Values from experiment

As measured, K0.33WO3 is found to have a superconducting temperature of 6.3 K.

KRb2C60 was studied experimentally, and its superconducting temperature equals 28 K.

As measured, NbC is found to have a superconducting temperature of 11.7 K.

La2C3 was studied experimentally, and its superconducting temperature equals 13 K.

As measured, NbO (NaCl type with ordered vacancies, composition NbO1.00) is found to have a superconducting temperature of 1.61 K.

Re0.5W0.5 (P42/mnm, D8b) was studied experimentally, and its superconducting temperature equals 5.12 K.

As measured, AlLa3 (P63/mmc, DO19) is found to have a superconducting temperature of 6.16 K.

As measured, Pb (cubic) is found to have a superconducting temperature of 7.22 K.

As measured, In0.98Pb0.02 is found to have a superconducting temperature of 3.45 K.

YBa2Cu3O6.84 was studied experimentally, and its superconducting temperature equals 83.7 K.

TaC (Fm-3m, B1 (NaCl)) was studied experimentally, and its superconducting temperature equals 10.35 K.

Rb2KC60 (fcc, sample No. 2, a = 14.364 A) was studied experimentally, and its superconducting temperature equals 26.4 K.

Bi1.6Pb0.4Sr1.8Ba0.2Ca2Cu2.2Ni0.8O10.246 (ceramic, pellet pressed at 0.5 GPa before sintering, measured at ambient pressure) was studied experimentally, and its superconducting temperature equals 113 K.

DyBa2Cu3O7 (orthorhombic 1-2-3, zero resistance) was studied experimentally, and its superconducting temperature equals 91.2 K.

CIr2Mo3 (face-centred cubic (cF*)) was studied experimentally, and its superconducting temperature equals 1.8 K.

In0.73Tl0.27 (fct) was studied experimentally, and its superconducting temperature equals 3.36 K.